Measured properties

compound & method & diffusion prefactor D0 [cm²/s] \\
\hline
Hf (α, host contains 3% Zr, for Al, 1023 to 1173 K) & experiment & 170 \\
Fe (γ, volume diffusion, for C, 1173 to 1323 K) & experiment & 0.1 \\